Reported measurements

Researchers measured In (298 K) and found that its thermal conductivity is 82.1 W/(m K).

Researchers measured Sn (I41/amd, β, 293 K) and found that its thermal conductivity is 65 W/(m K).

Researchers measured CaCO3 (R-3c, calcite, along c, 83 K) and found that its thermal conductivity is 25 W/(m K).

Researchers measured Mg (P63/mmc, hcp, 373 K) and found that its thermal conductivity is 151 W/(m K).

When Al2O3 (ceramic, 99.5% pure, 393 K) is measured, the thermal conductivity is 29.4 W/(m K).

When Pb0.98Na0.02Te(MgTe)0.02 (lattice part, 923 K) is measured, the thermal conductivity is 0.78 W/(m K).

When V (1000 K) is measured, the thermal conductivity is 38 W/(m K).

Researchers measured Mg1.8Fe0.2SiO4 (olivine, lattice (phonon) part, 1673 K) and found that its thermal conductivity is 2.18 W/(m K).